Reported measurements

Re (P63/mmc, polycrystal, hcp, annealed, surface hardness) by measurement -> Vickers hardness 250 kgf/mm²
Zn (polycrystal, selective laser melted, over 99.5% dense, average) by measurement -> Vickers hardness 42 kgf/mm²
SiC (ceramic, pressureless sintered, at least 97 wt% SiC, density 3.1 g/cm3) by measurement -> Vickers hardness 2400 kgf/mm²
Fe2B (tetragonal) by measurement -> Vickers hardness 1450 kgf/mm²
VC (Fm-3m, rock salt) by measurement -> Vickers hardness 2090 kgf/mm²
Al2O3 (R-3c, corundum, microhardness) by measurement -> Vickers hardness 1800 kgf/mm²
Mg (polycrystal, hot-extruded, 0.05% porosity) by measurement -> Vickers hardness 43 kgf/mm²
ZnSe by measurement -> Vickers hardness 92 kgf/mm²